compound & method & density [g/cm³] \\
\hline
Nd2O3 (hexagonal, 298 K) & experiment & 7.24 \\
AgSbS2 & experiment & 5.2 \\
MnZn2(OH)2SiO4 (hodgkinsonite, monoclinic, specific gravity of mineral) & experiment & 3.91 \\
PbSiO3 (P2/c, alamosite, measured specific gravity, natural mineral) & experiment & 6.49 \\
Rh(NH3)6Cl3 & experiment & 2.01 \\
Rb2Sn3S7(H2O)2 (orthorhombic, calculated from X-ray cell) & experiment & 3.19 \\
Fe0.879Si0.121 (polycrystal, rapidly quenched, Fe-6.5 wt% Si) & experiment & 7.48 \\
As2O3 (P21/c, claudetite, X-ray density, 298 K) & experiment & 4.1863 \\
Mn2B & experiment & 7.19 \\
H3BO3 & experiment & 1.51 \\
S7NH (orthorhombic, 293 K) & experiment & 2.01 \\
Ge (high-density Ge) & experiment & 5.88 \\